Experimental results

## Ni (calorimetric)
Measured results
Debye temperature: 370 K

## Cl2 (solid)
Measured results
Debye temperature: 116 K

## Pb (from low-temperature T^3 heat capacity, calorimetric)
Measured results
Debye temperature: 105 K

## Cu (from sound velocities, elastic)
Measured results
Debye temperature: 332 K

## Be (fit at T near theta/2, calorimetric)
Measured results
Debye temperature: 940 K

## MoC0.5 (α-Mo2C, orthorhombic, carbon ordered, calorimetric)
Measured results
Debye temperature: 473 K

## Al (Fm-3m, fcc)
Measured results
Debye temperature: 402 K

## Y2.9Ce0.1Fe5O12 (Ia-3d, powder, garnet, Fe at tetrahedral 24d site, from recoil-free fraction)
Measured results
Debye temperature: 464 K